Values from experiment

compound	band gap (lab-measured) [eV]
K4Nb6O17 (layered)	3.3
BN (P63/mmc, film, hexagonal, direct band-to-band transition, photocurrent excitation spectroscopy, 298 K)	6.4
TlGaGeSe4 (orthorhombic)	2.2
BeO (P63mc, wurtzite)	10.4
Si (thermal gap from intrinsic carrier concentration versus temperature)	1.1
ZnIn2Se4 (film, evaporated buffer layer)	2.0
Rb4Nb6O17 (Ni-loaded photocatalyst)	3.5
AgCl	3.3
S (orthorhombic, indirect, optical absorption, 298 K)	2.9
Hg2Ta2O7 (n-type electrode)	1.8
SiC (F-43m, 3C, approximate value)	2.4
ZnO (300 K)	3.2